Measured properties

According to lab measurements, Na3SbS4(H2O)9 (P213, cubic) has a density of 1.839 g/cm³.
In the laboratory, Pb (face-centered cubic, 293 K) shows a density of 11.34 g/cm³.
According to lab measurements, Pb (printed as specific gravity) has a density of 11.35 g/cm³.
According to lab measurements, Au (approximate mean of several sources) has a density of 19.258 g/cm³.
According to lab measurements, Ag1.55Cu0.45S (jalpaite, tetragonal, form III, 298 K) has a density of 6.8455 g/cm³.
In the laboratory, Co(NH3)5(NCS)Cl2 (powder, cubic) shows a density of 1.72 g/cm³.
According to lab measurements, NH4V(SO4)2(H2O)12 (cubic phase I, 298 K) has a density of 1.68 g/cm³.
In the laboratory, SrBr2 shows a density of 4.21 g/cm³.